{"formula": "Y2O3 (mean over range, 300 to 1000 K)", "source": "experimental", "linear thermal expansion coefficient [10⁻⁶/K]": 7.46}